Laboratory data

Measurements on Pt (673 K) yield a resistivity of 26 μΩ cm.
By experiment, one obtains for MoSi2 (film, co-sputtered, sintered at 1000 C) a resistivity of 100 μΩ cm.
By experiment, one obtains for Be a resistivity of 4.1 μΩ cm.
Measurements on Ta (corrected for thermal expansion, 3000 K) yield a resistivity of 109 μΩ cm.